Measured properties

LiCl (Fm-3m, NaCl type) by measurement -> zone-centre LO phonon 398 cm⁻¹
ZnS0.06Se0.94 (S-like (ZnS-like) mode of two-mode mixed crystal) by measurement -> zone-centre LO phonon 306 cm⁻¹
CdS0.77Se0.23 (lower of two modes, polarization not determined) by measurement -> zone-centre LO phonon 196 cm⁻¹
InP (F-43m, zincblende, 298 K) by measurement -> zone-centre LO phonon 351 cm⁻¹
Al0.68Sc0.32N (P63mc, film, wurtzite, quasi-A1(LO), c-axis textured sputtered film under residual stress) by measurement -> zone-centre LO phonon 824 cm⁻¹
GaAs by measurement -> zone-centre LO phonon 284 cm⁻¹
CdS (film, cubic, grown on InP(110)) by measurement -> zone-centre LO phonon 300 cm⁻¹
AlN (wurtzite, A1, extrapolated to 0 K, 0 K) by measurement -> zone-centre LO phonon 893 cm⁻¹
GaN (P63mc, wurtzite, A1, low free-carrier limit) by measurement -> zone-centre LO phonon 736 cm⁻¹
CdS0.54Se0.46 (E1, lower of two modes, in the basal plane) by measurement -> zone-centre LO phonon 206 cm⁻¹
CdTe0.9Se0.1 (main mode of mixed crystal, 293 K) by measurement -> zone-centre LO phonon 164 cm⁻¹
In0.42Ga0.58N (film, wurtzite, A1(LO), MBE film on GaN/sapphire, 298 K) by measurement -> zone-centre LO phonon 706 cm⁻¹